Laboratory data

compound & method & Knoop hardness [kgf/mm²] \\
\hline
AgCl0.25Br0.75 (cubic) & experiment & 15 \\
Te (P3121) & experiment & 18 \\